{"formula": "PbZr0.52Ti0.48O3 (film, polycrystalline sputtered film, composition of target, 298 K)", "source": "experimental", "static permittivity": 751}
{"formula": "CdTe (77 K)", "source": "experimental", "static permittivity": 9.65}
{"formula": "Ta2O5 (approximate value)", "source": "experimental", "static permittivity": 22}
{"formula": "Ba3La3Ti4NbO18 (ceramic, cation-deficient hexagonal perovskite, microwave frequency, sintered at 1480 C for 6 h)", "source": "experimental", "static permittivity": 47.4}